Reported measurements

Q: What density has been measured for LiTaO3 (R3c, congruent composition)?
A: 7.456 g/cm³.

Q: What density has been measured for Sb2S3 (black, orthorhombic, 298 K)?
A: 4.64 g/cm³.

Task: give the experimental result for PbO (litharge, tetragonal).
Answer: density 9.35 g/cm³

Q: What density has been measured for Al2SiO5 (kyanite, specific gravity of mineral)?
A: 3.61 g/cm³.

Task: give the experimental result for K2Cr2O7 (lopezite, specific gravity of mineral).
Answer: density 2.69 g/cm³

Q: What density has been measured for Li3GaN2 (antifluorite type)?
A: 3.35 g/cm³.

Q: What density has been measured for Ti2P?
A: 4.67 g/cm³.

Task: give the experimental result for Zn (hexagonal, 293.15 K).
Answer: density 7.14 g/cm³